formula, source, transition pressure [GPa]
"Sn (Im-3m, bcc (cI2-W), to hcp (hP2-Mg) structure, 298 K)", measured, 157